Laboratory data

According to lab measurements, Mn (P4132, β, 293 K) has a density of 7290 kg/m³.